Pb2TiOF(SeO3)2Cl's band gap is 3.34 eV. The accepted value for the band gap of SnSe2 is 1.0 eV.